Values from experiment

composition	defect level above the valence band (experimental) [eV]
CdTe (deep double acceptor, for Cd vacancy)	0.47